Experimental results

In the laboratory, Ag (Fm-3m, fcc, 298 K) shows a thermal conductivity of 433 W/(m K).

In the laboratory, Al2O3 (R-3c, sapphire (α)) shows a thermal conductivity of 25.12 W/(m K).

In the laboratory, Si (amorphous) shows a thermal conductivity of 1.5 W/(m K).

According to lab measurements, V (bcc, 293 K) has a thermal conductivity of 29 W/(m K).

According to lab measurements, Al2O3 (ceramic, 99.5% pure, 393 K) has a thermal conductivity of 29.4 W/(m K).

In the laboratory, Sb2Te3 (film, sputtered film, out-of-plane, 298 K) shows a thermal conductivity of 1 W/(m K).

According to lab measurements, MgO (978 K) has a thermal conductivity of 8.37 W/(m K).

According to lab measurements, Fe (α, bcc) has a thermal conductivity of 78.2 W/(m K).

In the laboratory, Os (residual resistivity 27.8 nohm cm, in the basal plane, 10 K) shows a thermal conductivity of 870 W/(m K).

According to lab measurements, TaC (Fm-3m, ceramic, NaCl type, 293 K) has a thermal conductivity of 22.19 W/(m K).

According to lab measurements, NbB2 (hexagonal) has a thermal conductivity of 16.7 W/(m K).

According to lab measurements, SiO2 (amorphous, 273 K) has a thermal conductivity of 1.12 W/(m K).

According to lab measurements, VB2 (1273 K) has a thermal conductivity of 42 W/(m K).

In the laboratory, B4C (rhombohedral, 293 K) shows a thermal conductivity of 29 W/(m K).

According to lab measurements, AlN (ceramic, sintered with 1.5 wt% CeO additive at 1900 C) has a thermal conductivity of 156 W/(m K).

According to lab measurements, HfB2 (ceramic, hot-pressed at 2000 °C, no additive, 298 K) has a thermal conductivity of 107 W/(m K).

In the laboratory, W (2273 K) shows a thermal conductivity of 93 W/(m K).

In the laboratory, BeO (P63mc, ceramic, wurtzite, 99.5% purity, 298 K) shows a thermal conductivity of 260 W/(m K).

According to lab measurements, Fe0.66Ni0.34 (273 K) has a thermal conductivity of 11 W/(m K).

According to lab measurements, Pb (573 K) has a thermal conductivity of 31.2 W/(m K).

According to lab measurements, SiO2 (amorphous, 99.5% silica glass, nominal, 298 K) has a thermal conductivity of 1.5 W/(m K).

In the laboratory, CdS (along c, 80 K) shows a thermal conductivity of 97 W/(m K).

According to lab measurements, CsBi4Te6 (polycrystal, dense pellets, total conductivity, 298 K) has a thermal conductivity of 1.5 W/(m K).

In the laboratory, Bi (in the basal plane, 300 K) shows a thermal conductivity of 9.8 W/(m K).